Experimental results

- Bi2Se3 (tetradymite, 298 K): thermal conductivity (experimental) 2.7 W/(m K)